Values from experiment

When Ca5Ta2Ti0.7Zr0.3O12 (ceramic, at 4.4 GHz) is measured, the static permittivity is 36.
When EuO (temperature doubtful, printed as about 20 K) is measured, the static permittivity is 24.
When InAs (from infrared, 298 K) is measured, the static permittivity is 14.55.
Researchers measured MgTiO3 (at microwave frequency) and found that its static permittivity is 17.
When Bi2O3 (film, RF sputtered film) is measured, the static permittivity is 25.
When ZnCu2Nb2O8 (ceramic, microwave frequency) is measured, the static permittivity is 16.7.
Researchers measured CdSe and found that its static permittivity is 9.3.
Researchers measured Pb5Ge3O11 (constant strain (clamped), along polar axis, along c) and found that its static permittivity is 38.7.
When BaTiO3 (ceramic, poled, perpendicular to poling axis, constant strain (clamped)) is measured, the static permittivity is 1260.
Researchers measured Ta2O5 (film, anodic oxide on vapor-deposited tantalum) and found that its static permittivity is 21.2.
Researchers measured TiO2 (ceramic, at 1 MHz, 293 K) and found that its static permittivity is 98.
When Ge (300 K) is measured, the static permittivity is 15.7.
When Sr0.5Ba0.5Nb2O6 (constant strain (clamped), along polarisation direction, along c) is measured, the static permittivity is 286.
Researchers measured Ba0.75Sr0.25Nb2O6 and found that its static permittivity is 180.
When SbSI (small alternating voltage, along b, 298 K) is measured, the static permittivity is 25.
Researchers measured PbZr0.45Ti0.55O3 (ceramic) and found that its static permittivity is 450.
When LiNbO3 (small alternating voltage, along b, 298 K) is measured, the static permittivity is 84.
When Ba(Y0.5Ta0.5)O3 (ceramic, at microwave frequency) is measured, the static permittivity is 33.
When SiO2 (amorphous, at 0.1 GHz) is measured, the static permittivity is 3.9.
Researchers measured RbBr (Fm-3m, NaCl type) and found that its static permittivity is 4.86.
When Ca0.7Sm0.3Ti0.7Al0.3O3 (Pnma, ceramic, orthorhombic perovskite, at microwave frequencies, sintered at 1350 °C) is measured, the static permittivity is 45.
When BaTiO3 (P4mm, tetragonal, constant stress, [111]-poled engineered domains, 7 um domain size, along [111]) is measured, the static permittivity is 2762.
When K0.4608Na0.4992Li0.04Nb0.85Ta0.15O3 (ceramic, at 10 kHz) is measured, the static permittivity is 465.
Researchers measured CaCO3 (component 11, at 94 GHz, along a, 298 K) and found that its static permittivity is 8.67.
Researchers measured Mg(NH4)2(SO4)2(H2O)6 (along b) and found that its static permittivity is 7.06.
Researchers measured CaCO3 (calcite, along c) and found that its static permittivity is 8.28.
When Se (amorphous, quasi-static, 298 K) is measured, the static permittivity is 6.15.
Researchers measured GaN (P63mc, wurtzite, in the basal plane, 300 K) and found that its static permittivity is 8.9.
When SiO2 (amorphous, fused silica, neither constant stress nor constant strain, 300 K) is measured, the static permittivity is 3.5.
Researchers measured Ba2Ti9O20 (ceramic, 1 mol% Mn-doped, annealed in O2, microwave frequency) and found that its static permittivity is 41.
When Pb0.98Sr0.02((Zr0.53Ti0.47)0.98Al0.01Nb0.01)O3 (ceramic, poled, eps33 at constant stress) is measured, the static permittivity is 800.
Researchers measured Tl2CO3 (at 400 MHz) and found that its static permittivity is 17.